Values from experiment

[lab-measured] K3Ba1.5Ta6Si4O26 (P-62m, powder): unit cell = a = 9.04 Å, c = 7.79 Å